Laboratory data

Q: What size of the conduction band offset has been measured for Al2O3 (film, approximate, GaN pretreated in O2, annealed at 400 C, 1 V forward bias, with GaN, Al2O3's edge is higher)?
A: 1.6 eV.

Q: What size of the conduction band offset has been measured for In0.53Ga0.47As (with InP)?
A: 0.21 eV.

Q: What size of the conduction band offset has been measured for In0.53Ga0.47As (with InP, InP's edge is higher)?
A: 0.21 eV.

Task: give the experimental result for AlN ((0001) face, with GaN).
Answer: size of the conduction band offset 2 eV

Q: What size of the conduction band offset has been measured for GaAs (zero-field barrier minus GaAs gap of 1.42 eV, with Lu2O3, Lu2O3's edge is higher)?
A: 2.1 eV.

Task: give the experimental result for GaAs (with Ga0.51In0.49P, Ga0.51In0.49P's edge is higher).
Answer: size of the conduction band offset 0.2 eV

Q: What size of the conduction band offset has been measured for Al0.25Ga0.75As (approximate composition, with GaAs)?
A: 0.2 eV.

Task: give the experimental result for SrTiO3 (film, (001) face, type-II; from measured valence offset and band gaps; p-GaAs, with GaAs, GaAs's edge is higher, 298 K).
Answer: size of the conduction band offset 0.6 eV